By experiment, one obtains for SrSe (Fm-3m, at 589 nm, B1) a refractive index of 2.22. Measurements on PbCO3 (Pnma, at 578.2 nm, cerussite, middle principal value) yield a refractive index of 2.0742. Measurements on PbF2 (at 589 nm, 8-coordinate polymorph) yield a refractive index of 1.766. Measurements on SiO2 (at 630 nm, quartz, along c) yield a refractive index of 1.553. By experiment, one obtains for CaCO3 (Pnma, at 589 nm, aragonite, greatest principal value) a refractive index of 1.68. By experiment, one obtains for H2O (at 550 nm, ice) a refractive index of 1.311. Measurements on KNbO3 (at 633 nm, middle principal value) yield a refractive index of 2.28. Measurements on Te (trigonal, approximate, over 4 to 8 um, in the basal plane) yield a refractive index of 4.9. By experiment, one obtains for CdTe (at 10000 nm, 83.9 K) a refractive index of 2.6548. Measurements on CaB2Si2O8 (at 589 nm, danburite, natural mineral) yield a refractive index of 1.63. By experiment, one obtains for Be3Al2Si6O18 (at 589 nm, beryl, emerald, along c) a refractive index of 1.573. By experiment, one obtains for Al (at 1000 nm) a refractive index of 1.35. By experiment, one obtains for ZrSiO4 (at 589.3 nm) a refractive index of 1.95. By experiment, one obtains for Cs2Mn(SO4)2(H2O)6 (at 656 nm, greatest principal value) a refractive index of 1.4999. Measurements on Nb2O5 (film, red spectral range) yield a refractive index of 2.36. By experiment, one obtains for KAl2(AlSi3O10)(OH)2 (at 589 nm, muscovite, single mean value for anisotropic crystal) a refractive index of 1.6.